LaOs2 (Laves) by measurement -> superconducting temperature 8.9 K
NbO by measurement -> superconducting temperature 1.38 K
Mo0.5Tc0.5 (bcc) by measurement -> superconducting temperature 12.6 K
Nb3Au by measurement -> superconducting temperature 10.9 K
TlSr2CaCu2O7 (approximate value) by measurement -> superconducting temperature 50 K
NbN (Fm-3m, film, δ, epitaxial (200) film about 20 nm thick on MgO layer) by measurement -> superconducting temperature 15.7 K
Bi (amorphous, amorphous or highly disordered) by measurement -> superconducting temperature 6.1 K
In (face-centred tetragonal) by measurement -> superconducting temperature 3.4 K